Values from experiment

When Au (473 K) is measured, the thermal conductivity is 310 W/(m K).
Researchers measured Cu (first specimen, 288 K) and found that its thermal conductivity is 416.1 W/(m K).